Experiment gives BaCuO2.1 (body-centered cubic, fit above about 250 K; He-annealed, oxygen excess 0.1±0.1) a Curie-Weiss temperature of 81 K.
Experiment gives Nd(NO3)3 (83 to 373 K) a Curie-Weiss temperature of -49 K.
Experiment gives Er (along c) a Curie-Weiss temperature of 61.7 K.
Experiment gives Ce3Al a Curie-Weiss temperature of -24 K.
Experiments find that TlMnCl3 has a Curie-Weiss temperature of -231 K.
Experiment gives Ni0.9139Cu0.0777Si0.0084 (fcc, modified Curie-Weiss fit with Pauli term) a Curie-Weiss temperature of 510 K.
Experiments find that GdFe4P12 (Im-3, filled skutterudite) has a Curie-Weiss temperature of 17.5 K.
Experiments find that SmOs4Sb12 (Im-3, filled skutterudite) has a Curie-Weiss temperature of -0.99 K.
Experiments find that DyP (Fm-3m, NaCl type) has a Curie-Weiss temperature of 6 K.
Experiments find that ErRh4B4 (approximate, uncertainty 1 K) has a Curie-Weiss temperature of 1 K.
Experiment gives CeIr2Si2 (P-CeIr2Si2) a Curie-Weiss temperature of -360 K.
Experiment gives Na4Ir3O8 (hyper-kagome) a Curie-Weiss temperature of -650 K.
Experiments find that Dy (Curie-Weiss fit above 250 K, along a) has a Curie-Weiss temperature of 169 K.
Experiment gives Na2FeAlF7 a Curie-Weiss temperature of -20 K.
Experiment gives CePdIn (Fe2P type) a Curie-Weiss temperature of -43 K.
Experiment gives Er0.7Pr0.3 (polycrystal) a Curie-Weiss temperature of 29.2 K.
Experiments find that NdRhPb (P-62m, ZrNiAl type, along c) has a Curie-Weiss temperature of -1 K.
Experiment gives CePdIn (P-62m, Fe2P type, Curie-Weiss fit above 100 K, along c) a Curie-Weiss temperature of -43 K.
Experiment gives TlCrTe2 (powder) a Curie-Weiss temperature of 91 K.
Experiments find that TmMn6Al6 (I4/mmm, ThMn12 type) has a Curie-Weiss temperature of -18 K.
Experiments find that ErPt2Si2 has a Curie-Weiss temperature of 26 K.
Experiment gives USn3 (Pm-3m, AuCu3 type, approximate) a Curie-Weiss temperature of -50 K.
Experiments find that SmFe4P12 (filled skutterudite, modified Curie-Weiss fit with constant van Vleck term) has a Curie-Weiss temperature of 0.1 K.
Experiment gives YbPdBi (F-43m, MgAgAs type) a Curie-Weiss temperature of -9 K.
Experiment gives PbMn0.5Nb0.5O3 (perovskite) a Curie-Weiss temperature of 40 K.
Experiments find that NdS1.40 (1e+21 carriers per cm³) has a Curie-Weiss temperature of 20 K.
Experiments find that Rb2CrBr4 has a Curie-Weiss temperature of -82 K.
Experiments find that Mn3O(SeO3)3 (C2/m, powder, fit over 80-300 K) has a Curie-Weiss temperature of -8.89 K.
Experiment gives Sm0.55Sr0.45MnO3 (fit above about 2Tc) a Curie-Weiss temperature of 250 K.
Experiments find that NdB6 (Pm-3m, CaB6 type) has a Curie-Weiss temperature of -42 K.
Experiments find that NdAlO3 (Curie-Weiss fit, 80 to 300 K) has a Curie-Weiss temperature of -45 K.
Experiment gives Bi1.657Fe1.092Nb1.150O7 (Fd-3m, pyrochlore, Curie-Weiss behaviour above 150 K) a Curie-Weiss temperature of -240 K.